Measured properties

formula & method & temperature slope of the gap [meV/K] \\
\hline
As2S3 (P21/c) & experiment & -0.56 \\
ZnS & experiment & -0.47 \\
C (diamond) & experiment & -0.05 \\
PbTe (shift of absorption edge, linear up to about 450 K, optical absorption) & experiment & 0.4 \\